Values from experiment

KBr (298 K) | measured | standard entropy 96 J/(mol K)
MgSiO3 (enstatite (monoclinic), 298 K) | measured | standard entropy 68 J/(mol K)
ReCl5 (monoclinic, 298 K) | measured | standard entropy 230 J/(mol K)
Na2SO4 (I) | measured | standard entropy 158 J/(mol K)
Al2SiO5 (kyanite, 298 K) | measured | standard entropy 87 J/(mol K)
BiCl3 (298 K) | measured | standard entropy 177 J/(mol K)
UO3 (298 K) | measured | standard entropy 99 J/(mol K)
FeSO4 (298 K) | measured | standard entropy 121 J/(mol K)
Ce2O3 (298 K) | measured | standard entropy 148 J/(mol K)
NaClO3 (298 K) | measured | standard entropy 123 J/(mol K)
FeSO4(H2O)7 (298 K) | measured | standard entropy 409 J/(mol K)
As2O3 (claudetite, 298.15 K) | measured | standard entropy 113 J/(mol K)